## B4C (HV1, average value)
Lab-measured results
Vickers hardness: 3700 kgf/mm²

## NiS (millerite, natural mineral, 100 g load, parallel to elongation)
Lab-measured results
Vickers hardness: 254 kgf/mm²

## TiN
Lab-measured results
Vickers hardness: 1900 kgf/mm²

## Ca0.75Fe4Sb12 (Im-3, polycrystal, skutterudite, 1 N load, ball milled, 94.9% dense, 298 K)
Lab-measured results
Vickers hardness: 467 kgf/mm²

## MoNbTaVW (Im-3m, bcc)
Lab-measured results
Vickers hardness: 535 kgf/mm²

## Ti0.7Nb0.3 (annealed and quenched, read from smoothed curve through data)
Lab-measured results
Vickers hardness: 155 kgf/mm²

## NbB2
Lab-measured results
Vickers hardness: 3130 kgf/mm²

## Zr
Lab-measured results
Vickers hardness: 140 kgf/mm²

## Rh (fcc)
Lab-measured results
Vickers hardness: 100 kgf/mm²

## Mn28Zn19Fe106O206 (ceramic, hot-pressed)
Lab-measured results
Vickers hardness: 650 kgf/mm²

## TiN (film, ion-plated coating, 2-8 um thick)
Lab-measured results
Vickers hardness: 2400 kgf/mm²

## VC
Lab-measured results
Vickers hardness: 2950 kgf/mm²